ZnSe (at 548 nm, cubic, r41, unclamped) by measurement -> Pockels coefficient 2 pm/V
LiNbO3 (at 633 nm, r13, clamped and unclamped equal, absolute value, congruent, 1.5 mol% ZrO2) by measurement -> Pockels coefficient 7.8 pm/V
LiNbO3 (at 550 nm, r33, wavelength approximate) by measurement -> Pockels coefficient 30.8 pm/V
LiNbO3 (at 633 nm, r13) by measurement -> Pockels coefficient 9 pm/V
KNbO3 (at 488 nm) by measurement -> Pockels coefficient 64 pm/V
CdS (at 10600 nm, hexagonal (6mm), effective rc = r33 - (n1/n3)^3 r13, unclamped) by measurement -> Pockels coefficient 5.5 pm/V
LiNbO3 (at 633 nm, r22 clamped, absolute value, congruent, doped 2 mol% ZrO2, 298 K) by measurement -> Pockels coefficient 2.9 pm/V
NH4H2PO4 (r63, unclamped) by measurement -> Pockels coefficient 8.8 pm/V